Laboratory data

Ba4.5Sm9Ti18O54 (ceramic, at 3 GHz, randomly oriented grains) | lab-measured | static permittivity 81
CaMg(CO3)2 (R-3, dolomite, at radio frequencies, in the basal plane) | lab-measured | static permittivity 7.5
Ba2NaNb5O15 (constant strain (clamped), along c, 296 K) | lab-measured | static permittivity 32
TlCl (Pm-3m, CsCl type (B2), at 0.5 to 1 MHz) | lab-measured | static permittivity 32